Task: give the experimental result for Er4O4Se3 (powder, orthorhombic).
Answer: unit cell a = 8.17 Å, b = 12.36 Å, c = 3.75 Å

Q: What unit cell has been measured for Mg2Sn (powder, cubic, mechanically alloyed)?
A: a = 6.761 Å.